Values from experiment

composition & method & formation enthalpy [kJ/mol] \\
\hline
Ni(OH)2 (β, 298 K) & experiment & -538 \\
K2PtCl4 (298 K) & experiment & -1050 \\
KF (298 K) & experiment & -562 \\
Ba3(AsO4)2 (R-3m, trigonal, 298 K) & experiment & -3420 \\